La1.2Sr1.8Mn2O7 (approximate, long-range field-induced order) | lab-measured | Curie temperature 120 K
Tm2V2O7 (Fd-3m, pyrochlore) | lab-measured | Curie temperature 74 K
Co0.4Zn0.6Fe2O4 (approximate) | lab-measured | Curie temperature 380 K
Gd4.9Ti0.1Si2Ge2 (Pnma, polycrystal, orthorhombic Gd5Si4 type, on cooling) | lab-measured | Curie temperature 292 K
DyCo3B2 | lab-measured | Curie temperature 26 K
Ni52.8Mn30.8Ga16.4 (film, sputtered at 480 C on NaCl(100), composition by EDX) | lab-measured | Curie temperature 375 K
La0.7Sr0.3MnO3 (perovskite, approximate) | lab-measured | Curie temperature 370 K
Ni50Mn26Ga19Fe5 (as-cast) | lab-measured | Curie temperature 384 K
Pb3Fe2UO9 (cubic perovskite, ferrimagnetic) | lab-measured | Curie temperature 315 K
Fe3GeTe2 (van der Waals magnet, layer-dependent) | lab-measured | Curie temperature 200 K
CuCr2Se3.8Br0.2 (approximate) | lab-measured | Curie temperature 400 K
HoMo6S8 (Chevrel phase) | lab-measured | Curie temperature 0.67 K